Laboratory data

composition	linear thermal expansion coefficient (lab-measured) [10⁻⁶/K]
Sc (hexagonal)	10
SiC (above 500 C)	5.1
CaSO4(H2O)2 (gypsum, along c, 310 K)	29
Zr (in the basal plane, 673 K)	6.5
BaZr0.7Ce0.2Y0.1O3 (perovskite, oxygen-deficient (O3-delta), dry Ar)	9.3
Ba0.6Sr0.4Co0.8Fe0.2O3 (oxygen-deficient (O3-delta), may include chemical expansion, 323 to 1273 K)	20
Mg (P63/mmc, hcp, mean over range, 293 to 573 K)	28
Ti3Si0.25Ge0.75C2 (along c)	11
SiC (P63mc, 4H, along c)	4.1
Pb (300 K)	28
USi (293 to 1173 K)	16
B4C (ceramic, mean)	3.1
Ba0.7Sr0.3TiO3 (film, tetragonal paraelectric, effective value, epitaxial film clamped on (100) MgO, above 80 C, along a)	9.7
BeO (ceramic, 98% pure, 293 K)	5.9
ThO2 (ceramic, 293 to 1773 K)	9.8
Zr (approximate value, near room temperature)	5.6
Fe (ingot iron)	12
Ta	5.9
ZrScMo2VO12 (Pbcn, orthorhombic, average over axes)	-2.2
AlN (P63mc, ceramic, wurtzite, 298 to 473 K)	3.4
Al2O3 (ceramic)	8.6
Al (wrought)	24
C (Fd-3m, polycrystal, diamond, CVD diamond)	0.9
BeO (along c, 301 to 1405 K)	8.9
SiO2 (quartz, along c, 293 K)	7.4
Ge (cubic, 1000 K)	7.6
Ti5Si3 (polycrystal, grain size 20-50 um)	9.1
La0.18Y1.82O3 (ceramic, cubic, 366 to 1162 K)	7.7
SiC (1773 K)	5.5
HfV2O7 (film, cubic, 293 to 393 K)	28
SiO2 (quartz, along a, 298 K)	14
C (pyrolytic graphite, as-deposited near 2000 C, parallel to deposition surface, in the basal plane, 298 K)	0.67